Reported measurements

According to lab measurements, PbS (Fm-3m, galena, 298 K) has an elastic constant C44 of 24.8 GPa.
In the laboratory, ZnS (F-43m, zincblende) shows an elastic constant C44 of 44.3 GPa.
In the laboratory, Ca5(PO4)3F (fluorapatite, natural crystal, 298 K) shows an elastic constant C44 of 41.5 GPa.
According to lab measurements, (ZrO2)0.8792(Y2O3)0.1208 (cubic, 293 K) has an elastic constant C44 of 61.8 GPa.
In the laboratory, Al (200 K) shows an elastic constant C44 of 29.64 GPa.
In the laboratory, K (Im-3m, bcc, 298 K) shows an elastic constant C44 of 1.9 GPa.
According to lab measurements, Tl (75 K) has an elastic constant C44 of 8.37 GPa.
According to lab measurements, LiF has an elastic constant C44 of 63.2 GPa.